Values from experiment

## TbMn6Sn5.4Ga0.6 (Sn-2e site, moments perpendicular to c, for Sn, 200 K)
Experimental results
hyperfine field: 16.2 T

## HgCr2Se4 (Fd-3m, spinel, A site, for Hg, 10 K)
Experimental results
hyperfine field: 41.6 T

## SrFe12O19 (2a site, for Fe, 298 K)
Experimental results
hyperfine field: 50.6 T

## Cu0.5Co0.5Fe1.99Sm0.01O4 (Fd-3m, powder, spinel, B site, for Fe, 298 K)
Experimental results
hyperfine field: 49.77 T

## Fe (dilute impurity in iron host, for Cu)
Experimental results
hyperfine field: 21.8 T

## Lu2Fe14B (8j1 site, for Fe, 298 K)
Experimental results
hyperfine field: 24 T

## Fe3O4 (Fd-3m, magnetite, tetrahedral Fe(III) site, for Fe, 298 K)
Experimental results
hyperfine field: 49 T

## FeCrO3 (R-3c, polycrystal, corundum, sextet component, for Fe, 300 K)
Experimental results
hyperfine field: 49.7 T

## YCo3FeB (2c site, for Fe, 78 K)
Experimental results
hyperfine field: 16.66 T

## LaFeO3 (powder, perovskite, octahedral Fe3+ site; LaFeO3 component of a multiphase powder, for Fe, 298 K)
Experimental results
hyperfine field: 52.4 T

## Fe0.746Mn0.254 (polycrystal, γ, antiferromagnetic phase, unresolved splitting, for Fe, 298 K)
Experimental results
hyperfine field: 2.9 T

## Y2Fe17 (R-3m, Th2Zn17 type, 9d site, for Fe, 77 K)
Experimental results
hyperfine field: 29.7 T

## PrCo4B (B site, for B, 4.2 K)
Experimental results
hyperfine field: 1.48 T

## Ca0.5La0.5FeO2.744 (powder, perovskite, octahedral Fe3+, S=5/2, for Fe)
Experimental results
hyperfine field: 51.49 T

## SrFeO3 (cubic perovskite, for Fe, 78 K)
Experimental results
hyperfine field: 29 T

## Fe (interstitial-associated 57Co/57Fe probe, after electron irradiation at 77 K, for Fe)
Experimental results
hyperfine field: 31.9 T

## Li0.5Mg0.15Cr1.25Fe1.15O4 (ceramic, spinel, tetrahedral A site, for Fe, 77 K)
Experimental results
hyperfine field: 48 T

## Fe3O4 (powder, magnetite, B site, mean of two sextets; magnetite crystallised in quenched CaO-SiO2-iron oxide slag, 4 cm depth, for Fe, 298 K)
Experimental results
hyperfine field: 45.8 T

## Mg1.678Fe0.273Mn0.016Ca0.021Ti0.001Cr0.018Si1.982Al0.012O6 (orthopyroxene, Fe2+ at M2 site, magnetic component with spin relaxation, for Fe, 4.2 K)
Experimental results
hyperfine field: 12.3 T

## SrFeO3 (powder, single Fe4+ site, for Fe, 4.5 K)
Experimental results
hyperfine field: 33.1 T

## Fe (dilute impurity in iron host, for Os)
Experimental results
hyperfine field: 109 T

## BaCr3Fe9O19 (P63/mmc, magnetoplumbite, 12k site, for Fe, 298 K)
Experimental results
hyperfine field: 39.8 T

## Zn0.45Fe2.55O4 (powder, spinel, tetrahedral A site, fine co-precipitated powder, for Fe, 298 K)
Experimental results
hyperfine field: 46.5 T

## Fe0.99W0.01 (dilute 178Hf impurity in Fe, from 178W source, for Hf, 4.2 K)
Experimental results
hyperfine field: 60.6 T